What is the bandgap of YMo6S8? It has none, as it is a metal.

Mo6Te6I2 is metallic, so its bandgap is 0 eV.